When Cu1.80Fe0.05S ((FCC)2, nominal composition, coexisting with (FCC)1 and monoclinic phases, 373 K) is measured, the unit cell is a = 5.652 Å. When BN (R3m, rhombohedral, hexagonal axes) is measured, the unit cell is a = 2.504 Å, c = 10.01 Å. When MnFe2O4 (Fd-3m, jacobsite, spinel) is measured, the unit cell is a = 8.51 Å. Researchers measured Th (bcc, high-temperature phase, stable 1360-1750 C) and found that its unit cell is a = 4.11 Å. When GeSe2 (GeSe2(h), GeS2(h) type) is measured, the unit cell is c = 11.826 Å. Researchers measured BaFeF4 and found that its unit cell is a = 5.829 Å, b = 14.837 Å, c = 4.238 Å. When Ba7Ga4Sb9 is measured, the unit cell is a = 18.024 Å, b = 10.861 Å, c = 7.1 Å. When MgCo0.35Al1.65O3.65F0.35 (Fd-3m, spinel) is measured, the unit cell is a = 8.093 Å.